Reported measurements

As measured, Pd (600 K) is found to have a resistivity of 21.18 μΩ cm.